Experimental results

Si3N4 (ceramic, 97% dense, 293 K) | experimental | Poisson's ratio 0.26